PdTh₂ has a band gap of 0 eV. It is a metal. Palladium silicide has a band gap of 0 eV. It is a metal.